Experimental results

Researchers measured Li1.3Al0.3Ti1.7(PO4)3 (R-3c, powder, NASICON-type, theoretical density from X-ray refinement) and found that its density is 2.9 g/cm³.

When Tc (given as specific gravity) is measured, the density is 12 g/cm³.

Researchers measured CaCrO4(H2O)2 (Pbcm, β) and found that its density is 2.5 g/cm³.

Researchers measured Al2(SO4)(OH)4(H2O)7 (aluminite) and found that its density is 1.7 g/cm³.

Researchers measured TiGe (Pmm2, orthorhombic) and found that its density is 5.9 g/cm³.

Researchers measured As2S3 (orpiment, specific gravity of mineral) and found that its density is 3.5 g/cm³.

Researchers measured BaCa2Al6Si9O30(H2O)2 (armenite) and found that its density is 2.8 g/cm³.

When MoSi2 (P6222, C40, hexagonal) is measured, the density is 6.3 g/cm³.

When AgIO4 (I41/a, tetragonal) is measured, the density is 5.7 g/cm³.

When FeY6Si2Se14 (hexagonal, calculated from X-ray cell) is measured, the density is 5.4 g/cm³.

When Ti (β, bcc, high-temperature phase) is measured, the density is 4.3 g/cm³.

Researchers measured K2MnCl6 (Fm-3m, powder, K2PtCl6 type, X-ray density) and found that its density is 2.6 g/cm³.

When Mn2SiO4 (tephroite (olivine)) is measured, the density is 4.1 g/cm³.

Researchers measured La(NO3)3(H2O)6 (293 K) and found that its density is 2.4 g/cm³.

When Cs2Sn4Se9(H2O) (orthorhombic, calculated from X-ray cell) is measured, the density is 4.5 g/cm³.

Researchers measured Cu2CdGeTe4 (I-42m, stannite, 300 K) and found that its density is 6.1 g/cm³.